{"formula": "B6P (R-3m, boron carbide type, 300 K)", "source": "measured", "density [g/cm³]": 2.597}
{"formula": "La2C3", "source": "measured", "density [g/cm³]": 6.079}
{"formula": "Ho2SiO4Se", "source": "measured", "density [g/cm³]": 7.399}
{"formula": "Rb2PdO3 (K2PdO3 type, X-ray density)", "source": "measured", "density [g/cm³]": 4.58}